Experimental results

In the laboratory, KH2PO4 (second-harmonic (doubler) cut plane, 298 K) shows a nanoindentation hardness of 1.4 GPa.
In the laboratory, TiO2 (film, ion-beam sputtered, 150 nm on fused silica) shows a nanoindentation hardness of 11 GPa.
In the laboratory, TiN (film, fcc, 298 K) shows a nanoindentation hardness of 21 GPa.
In the laboratory, Ta2O5 (amorphous, film, 70 nm film on Si, 40 nm depth) shows a nanoindentation hardness of 9.7 GPa.
According to lab measurements, C (amorphous, film, diamond-like carbon, PLD film at 12 J/cm2, about 67% sp3) has a nanoindentation hardness of 10.8 GPa.
According to lab measurements, CrN (film, sputtered film, 48Cr-52N at.%) has a nanoindentation hardness of 23.3 GPa.
According to lab measurements, CaCO3 (film, vaterite, biomimetic prismatic-type thin film) has a nanoindentation hardness of 2.2 GPa.
In the laboratory, B13C2 shows a nanoindentation hardness of 42 GPa.
According to lab measurements, SiC (F-43m, film, 3C, epitaxial on Si(100), 50 nm indentation depth) has a nanoindentation hardness of 24.5 GPa.
According to lab measurements, SiC (F-43m, 3C, 298 K) has a nanoindentation hardness of 31.2 GPa.
In the laboratory, CaCO3 (vaterite, biogenic, carp asteriscus) shows a nanoindentation hardness of 3.2 GPa.
In the laboratory, SiC (F-43m, polycrystal, 3C, coated-particle layer deposited at 1300 C, no additions, 298 K) shows a nanoindentation hardness of 36.5 GPa.
In the laboratory, TiN (film, nanocrystalline arc-PVD coating on steel, 298 K) shows a nanoindentation hardness of 24.3 GPa.
According to lab measurements, C (amorphous, film, ta-C, ultrathin film, 60 degree ion incidence) has a nanoindentation hardness of 31 GPa.
In the laboratory, Ta (film, thin coating, possible substrate influence) shows a nanoindentation hardness of 6.8 GPa.
In the laboratory, Si3N4 (amorphous, film, patterned coating, nominally SiN, 298 K) shows a nanoindentation hardness of 13.83 GPa.
In the laboratory, Ta (film, β) shows a nanoindentation hardness of 18 GPa.
According to lab measurements, CaHPO4(H2O)2 (brushite, average) has a nanoindentation hardness of 1.75 GPa.
According to lab measurements, SiC (F-43m, film, 3C, epitaxial film on Si(100), 50 nm indentation depth) has a nanoindentation hardness of 24.5 GPa.
In the laboratory, Ge ((111) face) shows a nanoindentation hardness of 10.1 GPa.
In the laboratory, C0.74N0.26 (amorphous, film, sputtered at 50% N2/Ar, low density 1.1 g/cm3) shows a nanoindentation hardness of 10 GPa.
According to lab measurements, C (film, diamond, approximate value) has a nanoindentation hardness of 100 GPa.
In the laboratory, Ti50Ni25Cu25 (polycrystal, B2, nanocrystalline, amorphous alloy annealed at 450 C for longer than 10 min) shows a nanoindentation hardness of 5 GPa.
According to lab measurements, LiMn2O4 (polycrystal, highly (111)-oriented wafer) has a nanoindentation hardness of 6.71 GPa.